Values from experiment

compound & method & unit cell \\
\hline
NH4I (tetragonal CsCl type, below -42 C) & experiment & a = 4.315 Å \\